Reported measurements

Be2SiO4 (R-3, at 670.8 nm, phenakite, in the basal plane) was studied experimentally, and its refractive index equals 1.6509.
Cu2(UO2)2V2O9(H2O)10 (at 589 nm, sengierite, middle principal value) was studied experimentally, and its refractive index equals 1.94.
As measured, K1.6Li0.3Al10.7O17 (R-3m, film, β''-Al2O3 type, single-crystal film, along c) is found to have a refractive index of 1.642.
Mn (at 579 nm) was studied experimentally, and its refractive index equals 2.49.
As measured, SiO2 (amorphous, film, at 8197 nm, chemically deposited layer) is found to have a refractive index of 0.54.
Pb3(CO3)2(OH)2 (rounded value) was studied experimentally, and its refractive index equals 2.
As measured, Mn3O4 (at 671 nm, hausmannite, Li light, along c) is found to have a refractive index of 2.15.
Al2O3 (at 589 nm, α, corundum) was studied experimentally, and its refractive index equals 1.765.